Reported measurements

HfB2 (liquid metal, argon, with Ni) | lab-measured | work of adhesion 1.43 J/m²
SiC (ceramic, liquid metal, SiC hot-pressed with small B4C addition, with Cu, 1408 K) | lab-measured | work of adhesion 0.344 J/m²
Al2O3 (ceramic, liquid Si, hydrogen atmosphere, with Si, 1723 K) | lab-measured | work of adhesion 0.67 J/m²
Al2O3 (liquid metal, with Au) | lab-measured | work of adhesion 0.265 J/m²
Al2O3 (R-3c, (0001) face, α, liquid metal, in Ar + H2, with Fe) | lab-measured | work of adhesion 1.63 J/m²
SiO2 (liquid metal, no Ti added, with Sn, 1423 K) | lab-measured | work of adhesion 0.198 J/m²
TiO2 (liquid metal, with Ni) | lab-measured | work of adhesion 1.76 J/m²
Al2O3 (liquid metal, at metal's melting point, with Si) | lab-measured | work of adhesion 0.875 J/m²
W2B5 (liquid metal, argon, with Co) | lab-measured | work of adhesion 1.68 J/m²
ZrB2 (liquid metal, argon, with Co) | lab-measured | work of adhesion 2.1 J/m²
BeO (liquid metal, in He, with Fe) | lab-measured | work of adhesion 0.97 J/m²
ZrO2 (ceramic, liquid Si, hydrogen atmosphere, with Si, 1723 K) | lab-measured | work of adhesion 0.73 J/m²
TiC (ceramic, liquid metal, from contact angle and surface tension, with Al, 1073 K) | lab-measured | work of adhesion 1.317 J/m²
BN (F-43m, polycrystal, cubic, liquid metal, high pressure high temperature contact, from solidified droplets, with Al) | lab-measured | work of adhesion 0.943 J/m²
C (graphite, in dry N2, not clean surfaces in vacuum; DMT contact model, with W) | lab-measured | work of adhesion 0.014 J/m²
C (graphite, liquid metal, MPG-6 graphite, roughness Ra 0.100 um, with Ag, 1373 K) | lab-measured | work of adhesion 0.358 J/m²
Al2O3 (liquid metal, with Mn, 1823 K) | lab-measured | work of adhesion 0.863 J/m²
TiC (ceramic, liquid metal, from contact angle and surface tension, with Al, 1173 K) | lab-measured | work of adhesion 1.405 J/m²
Al2O3 (liquid metal, with In) | lab-measured | work of adhesion 0.245 J/m²
TiB2 (liquid metal, argon, with Fe) | lab-measured | work of adhesion 1.65 J/m²
SiC (ceramic, liquid metal with 48.2 at% Si, reaction-bonded SiC, with Fe, 1873 K) | lab-measured | work of adhesion 2.278 J/m²
Al2O3 (sapphire, liquid metal, in vacuum, with Cu, 1373 K) | lab-measured | work of adhesion 0.49 J/m²
TiO0.86 (liquid metal, with Cu) | lab-measured | work of adhesion 1.65 J/m²
C (Fd-3m, diamond, liquid metal, with Sb, 1173 K) | lab-measured | work of adhesion 0.18 J/m²